Measured properties

formula, source, melting point [K]
Li2SO4 (beta), experimental, 1132